According to lab measurements, Cu2ZnSnSe4 (film, Cu-poor Zn-rich selenised film) has a band gap of 0.9 eV.
According to lab measurements, AlSb (cubic (Td), indirect) has a band gap of 1.7 eV.